## Pr6Mn3.33S14 (P63, Ce6Al3.33S14 type)
Measured results
unit cell: a = 10 Å, c = 6.04 Å

## Ba2Fe2O5 (cubic)
Measured results
unit cell: a = 8.07 Å

## RbCl (Fm-3m, NaCl type)
Measured results
unit cell: a = 6.55 Å

## KFe3(AlSi3O10)(OH)2 (annite (1M mica))
Measured results
unit cell: b = 9.33 Å

## CZr6I12 (R-3, hexagonal axes)
Measured results
unit cell: a = 14.508 Å, c = 10.007 Å

## TiO2 (P42/mnm, rutile)
Measured results
unit cell: a = 4.592 Å, c = 2.957 Å

## Ta (Im-3m, bcc, 298 K)
Measured results
unit cell: a = 3.29 Å

## Hg6Sb4InBr7 (cubic)
Measured results
unit cell: a = 12.854 Å

## Mn(NH3)6I2 (Fm-3m, K2PtCl6 type (J1_1))
Measured results
unit cell: a = 11.06 Å

## Ca(BH4)2 (P42/m, powder, 480 K)
Measured results
unit cell: a = 6.947 Å, c = 4.366 Å

## Cs2LiTmBr6 (6L (HT-K2LiAlF6 type))
Measured results
unit cell: a = 7.774 Å, c = 19.252 Å

## Co(CN)2 (anhydrous)
Measured results
unit cell: a = 10.12 Å

## Zn (cph)
Measured results
unit cell: a = 2.66 Å

## NbCr2 (P63/mmc, MgZn2 type)
Measured results
unit cell: a = 4.92 Å, c = 8.11 Å

## Na21Mn(SO4)10Cl3 (I-43d, d'ansite-(Mn))
Measured results
unit cell: a = 15.929 Å

## Ca2Mg5Si8O22(OH)2 (tremolite)
Measured results
unit cell: a = 9.86 Å, b = 18.11 Å

## Cr
Measured results
unit cell: a = 2.9 Å

## Fe0.5Pd0.5Sb3 (skutterudite)
Measured results
unit cell: a = 9.206 Å

## FeTiH
Measured results
unit cell: b = 2.954 Å

## SmNi2B2C (I4/mmm, 298 K)
Measured results
unit cell: a = 3.627 Å

## Ca12Al14O33 (I-43d, cubic)
Measured results
unit cell: a = 11.982 Å

## Al0.68Sc0.32N (P63mc, film, wurtzite, as-grown epitaxial film on sapphire, 298 K)
Measured results
unit cell: a = 3.274 Å, c = 4.973 Å

## In3P2O8 (cubic)
Measured results
unit cell: a = 11.152 Å

## Bi2Te2Se (R-3m, tetradymite type, hexagonal axes)
Measured results
unit cell: a = 4.28 Å, c = 29.86 Å

## LiNi0.3333Mn0.3333Co0.3333O2 (powder, layered rock-salt, rhombohedral)
Measured results
unit cell: a = 2.856 Å, c = 14.249 Å

## FeO(OH) (goethite)
Measured results
unit cell: a = 4.65 Å, b = 10.02 Å, c = 3.04 Å

## YBa2Cu3O6.40 (P4/mmm, powder, tetragonal, 296 K)
Measured results
unit cell: a = 3.859 Å, c = 11.781 Å

## OsO4 (monoclinic)
Measured results
unit cell: a = 7.69 Å, b = 4.52 Å, c = 4.75 Å

## KH2PO4 (I-42d, paraelectric tetragonal, face-centred cell, a is sqrt2 times the body-centred cell's, 298 K)
Measured results
unit cell: a = 10.534 Å, c = 6.959 Å

## NdSbTe3 (R-3m, Bi2Te2S type)
Measured results
unit cell: a = 4.32 Å, c = 29.4 Å

## BaGa12O19 (P63/mmc, magnetoplumbite, along a)
Measured results
unit cell: a = 5.818 Å

## CeB4 (tetragonal MB4 type, 298 K)
Measured results
unit cell: a = 7.208 Å, c = 4.091 Å